composition, source, Curie temperature [K]
Dy (ferromagnet to helical transition), lab-measured, 85
"YFe9.4V2.6 (I4/mmm, ThMn12 type)", lab-measured, 478
Fe2Ge, lab-measured, 478
Nd0.5Ca0.4Sr0.1MnO3 (ceramic), lab-measured, 150
Fe2MnGe, lab-measured, 433
"YMnSi (P4/nmm, PbFCl type, sample synthesized at 1000 C)", lab-measured, 275
NdCo2B2, lab-measured, 32
Fe52Ni48, lab-measured, 735
GdMg, lab-measured, 102
"MnFeP0.72Si0.28 (P-62m, hexagonal Fe2P type)", lab-measured, 214
"NdFe10.5V1.5N (I4/mmm, ThMn12 type)", lab-measured, 784
"FePd (P4/mmm, L1_0)", lab-measured, 760
V0.642Ni0.358 (σ), lab-measured, 52
"MnVO3 (R-3, ilmenite)", lab-measured, 70
Fe3Se4 (NiAs type), lab-measured, 314
"UIr (P21, PbBi type, monoclinic)", lab-measured, 46